formula & method & refractive index \\
\hline
GaAs (at 1150 nm) & experiment & 3.43 \\